Reported measurements

compound	bond length (measured) [Å]
CaNaAlSi2O7 (P-421m, melilite, for Al-O)	1.8
ClF3 (solid, shorter of two Cl-F distances, for Cl-F)	1.6
Sb2Se3 (stibnite, for Sb-Se)	2.6
Ba3CaCuSi6O17 (for Cu-O)	1.9
Pd0.9Rh0.1 (Rh neighbours not distinguished from Pd, for Pd-Pd)	2.7
Ni (fcc, for Ni-Ni)	2.5
Nb6F15 (within Nb6 octahedron, for Nb-Nb)	2.8
Cd (for Cd-Cd)	3
Mg5.53Fe1.47Si8O22(OH)2 (Pnma, anthophyllite, mean over T2A tetrahedron, for Si-O)	1.6
LiZnGe (P-6m2, hexagonal, within flat ZnGe layer, for Zn-Ge)	2.5
VS2 (CdX2 type (layered), for V-S)	2.4
MgFe(SO4)2(OH)(H2O)7 (botryogen, mean over S(1)O4 tetrahedron, for S-O)	1.5
Ag2CrO4 (one of three distinct distances, for Cr-O)	1.6
TiO2 (Pbca, brookite, average of the six Ti-O bonds, for Ti-O, 698 K)	2
KAlO2 (Fd-3m, for Al-O)	1.7
PbTiO3 (cubic perovskite, above the transition at 490 C, for Ti-O)	2
Cr(NH3)6HgCl5 (Fd-3c, axial Cl, for Hg-Cl)	2.5
Ru2Ge3 (Pbcn, orthorhombic Ru2Ge3 type, for Ru-Ge)	2.4
SiO2 (β-quartz, for Si-O)	1.6
TiO2 (Pbca, brookite, Ti-O(IIc) bond, for Ti-O, 298 K)	1.9
K2Pt(CN)4Br0.30(H2O)3 (intrachain Pt-Pt distance, for Pt-Pt)	2.9
BaPbO3 (for Pb-O)	2.1
LiAlSi2O6 (spodumene, mean over AlO6 octahedron, for Al-O)	1.9
K2ZrF6 (terminal F, for Zr-F)	2
Mn3SnC (cubic, for Mn-Mn, 298 K)	2.8
Na2SO4 (Cmcm, III, shorter of two S-O bonds, for S-O)	1.5
Sc (hexagonal, for Sc-Sc)	3.3
Ge (amorphous, amorphized by Ge ion implantation, value approached at high fluence, for Ge-Ge)	2.5
BaSrFe4O8 (P-31m, trigonal, for Ba-O)	2.9
Mg3Si4O10(OH)2 (talc, mean tetrahedral distance, for Si-O)	1.6
TcP4 (Pbca, metal-metal distance, for Tc-Tc)	3
Pr0.97Co4Sb9.52Ge2.61 (polycrystal, filled skutterudite, guest to mixed Sb/Ge site, for Pr-Sb)	3.4